Laboratory data

[experimental] Mg (solid at melting point): density = 1640 kg/m³
[experimental] Cu: density = 8910 kg/m³
[experimental] Si (film, polysilicon, random grains): density = 2330 kg/m³
[experimental] Cr7C3: density = 6990 kg/m³
[experimental] Cu (293 K): density = 8940 kg/m³
[experimental] B4C (ceramic, 298 K): density = 2530 kg/m³
[experimental] V (cubic, 298 K): density = 6110 kg/m³
[experimental] Be (800 K): density = 1810 kg/m³
[experimental] Mo (1000 K): density = 10100 kg/m³
[experimental] Na (Im-3m, bcc, 293 K): density = 971 kg/m³
[experimental] Ni (cubic m3m): density = 8900 kg/m³
[experimental] Am (hexagonal): density = 13600 kg/m³
[experimental] ZnCO3 (trigonal): density = 4400 kg/m³
[experimental] Mn(OH)2 (trigonal, 286 K): density = 3260 kg/m³
[experimental] Mn3O4 (293 K): density = 4860 kg/m³
[experimental] NH4N3 (solid, 293 K): density = 1350 kg/m³
[experimental] Pr2Si2O7 (P41): density = 5270 kg/m³
[experimental] SiO2 (amorphous, silica fibre, >99.5% SiO2): density = 2200 kg/m³
[experimental] Pt (150 K): density = 21500 kg/m³
[experimental] H2SeO3 (288 K): density = 3000 kg/m³
[experimental] V (323 K): density = 6120 kg/m³
[experimental] BiBr3 (298 K): density = 5720 kg/m³
[experimental] H2O (ice, 253 K): density = 922 kg/m³
[experimental] Si (cubic m3m): density = 2330 kg/m³